Table 1. Band-gap energy of some solids
Material	$E_g$ (eV)
HgIn2S4	2.0
HgSb4S8	1.68